Measured properties

YRh4B4 (P42/nmc, CeCo4B4 type) was studied experimentally, and its unit cell equals a = 5.31 Å, c = 7.4 Å.
As measured, B4C (R-3m, B4C type) is found to have a unit cell of a = 5.6 Å, c = 12.12 Å.
PdSb (P63/mmc, NiAs type, 298 K) was studied experimentally, and its unit cell equals a = 4.08 Å, c = 5.59 Å.
LiGaGeO4 (Fd-3m, spinel, high-pressure high-temperature phase) was studied experimentally, and its unit cell equals a = 8.16 Å.
Ca0.99Eu0.01AlSiN3 (powder) was studied experimentally, and its unit cell equals a = 9.78 Å, b = 5.65 Å, c = 5.06 Å.
As measured, NaInSe2 (R-3m, CsCl2I type) is found to have a unit cell of a = 3.97 Å, c = 20.89 Å.
As measured, Ca2MnO4 (I4/mmm, K2MgF4 type) is found to have a unit cell of a = 3.67 Å, c = 12.08 Å.
As measured, TaBr5 (powder, orthorhombic) is found to have a unit cell of a = 6.16 Å.
As measured, Ce2LiGe6 (Pr2LiGe6 type) is found to have a unit cell of a = 4.14 Å, b = 21.05 Å, c = 4.36 Å.
LiHg (Pm-3m, CsCl type (B2), at 50.9 at.% Li) was studied experimentally, and its unit cell equals a = 3.29 Å.
As measured, (NH4)2InCl5(H2O) is found to have a unit cell of a = 14.1 Å, b = 10.17 Å, c = 7.16 Å.
NiGe (MnP type (B31), Pbnm setting) was studied experimentally, and its unit cell equals a = 5.81 Å, b = 5.38 Å, c = 3.43 Å.
FeO (Fm-3m, rock-salt, near-stoichiometric, quenched and annealed, metastable) was studied experimentally, and its unit cell equals a = 4.33 Å.
HfW2 (Fd-3m, MgCu2 type) was studied experimentally, and its unit cell equals a = 7.59 Å.
As measured, CrSi (cubic) is found to have a unit cell of a = 4.61 Å.
As measured, MgSO4(H2O)7 (epsomite) is found to have a unit cell of a = 11.94 Å, b = 12.03 Å, c = 6.87 Å.
CoF2(H2O)4 was studied experimentally, and its unit cell equals a = 7.55 Å, b = 12.65 Å, c = 5.29 Å.
As measured, LiMn1.5Mg0.5O4 (P4332, powder, cation-ordered spinel, nominal composition) is found to have a unit cell of a = 8.19 Å.
As measured, CsMnF4 (P4/nmm, powder, 298 K) is found to have a unit cell of a = 7.94 Å, c = 6.34 Å.
MnGd2Mn2Ge3O12 (Ia-3d, powder, garnet) was studied experimentally, and its unit cell equals a = 12.48 Å.
As measured, Pr13Zn58 (P63mc, powder, Gd13Zn58 type) is found to have a unit cell of a = 14.57 Å, c = 14.15 Å.
Rh2Ge (orthorhombic, distorted Ni2In type) was studied experimentally, and its unit cell equals a = 5.44 Å, b = 7.57 Å, c = 4 Å.
As measured, TbO1.809 (triclinic, n = 10 1/3) is found to have a unit cell of a = 13.8 Å, b = 16.2 Å, c = 12.1 Å.
NbCr2 (Fd-3m, C15) was studied experimentally, and its unit cell equals a = 6.99 Å.
As measured, Na (bcc) is found to have a unit cell of a = 4.29 Å.
As measured, Al(UO2)2(PO4)2(OH)(H2O)8 (threadgoldite, monoclinic) is found to have a unit cell of b = 9.85 Å.
Ti0.55Fe0.45 (Pm-3m, B2 (CsCl type), metastable, splat-cooled) was studied experimentally, and its unit cell equals a = 3 Å.
AgCN (R3m) was studied experimentally, and its unit cell equals a = 6.01 Å, c = 5.27 Å.
As measured, Sn24P3.55As15.75I8 (Pm-3n, type-I clathrate) is found to have a unit cell of a = 11.15 Å.
OsAs2 (marcasite) was studied experimentally, and its unit cell equals a = 5.41 Å, b = 6.17 Å, c = 3.02 Å.
As measured, AlAsO4(H2O)2 (mansfieldite, Pcab setting) is found to have a unit cell of a = 10.1 Å, b = 9.8 Å, c = 8.79 Å.
KAlSi3O8 (triclinic K-feldspar, diagenetic, natural) was studied experimentally, and its unit cell equals a = 8.58 Å.